| Crystal | Eg (eV) |
|---|---|
| LaBe13 | 0 |
| ZrBe13 | 0 |